Reported measurements

When Nb2(Pd0.6Ir0.4)0.76S5 is measured, the superconducting temperature is 8 K.
Researchers measured YBa2Cu4O8 (124, approximate value) and found that its superconducting temperature is 80 K.
When CTa0.4Ti0.6 (Fm-3m, B1) is measured, the superconducting temperature is 4.8 K.
Researchers measured As4La3 and found that its superconducting temperature is 0.6 K.
Researchers measured Pd0.1Zr0.9 (A3) and found that its superconducting temperature is 7.5 K.
When TlBa2Ca3Cu4O11 (maximum for class) is measured, the superconducting temperature is 122 K.
When La2Sb is measured, the superconducting temperature is 5.3 K.
Researchers measured TaN (cubic) and found that its superconducting temperature is 6.5 K.
Researchers measured V3Si (residual resistivity ratio 39) and found that its superconducting temperature is 16.8 K.
When YBa2Cu3O7 (film, 1-2-3, c-axis oriented PE-MOCVD film on (100) LaAlO3, oxygen content nominal (7-x, x not stated)) is measured, the superconducting temperature is 89.8 K.
Researchers measured Tm2Fe3Si5 and found that its superconducting temperature is 1.7 K.
When Mo0.278Re0.278Ru0.278Pd0.083Pt0.083C0.27 (fcc) is measured, the superconducting temperature is 2.28 K.
Researchers measured Tl2Ca2Ba2Cu3O10 (tetragonal) and found that its superconducting temperature is 125 K.
When YBa2Cu3O7 (tri-layered perovskite) is measured, the superconducting temperature is 92 K.
When HgBa2Ca2Cu3O8 (film, Hg-1223, onset, c-axis film on SrTiO3, oxygen annealed) is measured, the superconducting temperature is 133 K.
When Nb3Sn (polycrystal, A15) is measured, the superconducting temperature is 18 K.
Researchers measured V3Si (zero-disorder value) and found that its superconducting temperature is 16.5 K.
Researchers measured Zr and found that its superconducting temperature is 0.7 K.
When PbMo6S7.5Se0.5 is measured, the superconducting temperature is 10.5 K.
When Mo3Ru (Pm-3n, A15, highest reported, composition may deviate from 3:1) is measured, the superconducting temperature is 10.6 K.
When YBa2Cu3O7 (RE-123, oxygen-deficient by unstated delta) is measured, the superconducting temperature is 93 K.
When Hg0.8W0.2Ba2CuO4.4 is measured, the superconducting temperature is 37 K.
Researchers measured (Gd0.6667Ce0.3333)4(La0.3333Ba0.6667)4Cu6O17.5 (tetragonal, minor BaCeO3 impurity) and found that its superconducting temperature is 30 K.
Researchers measured Mo4.8Si3C0.6 (P63/mcm, D8_8) and found that its superconducting temperature is 7.6 K.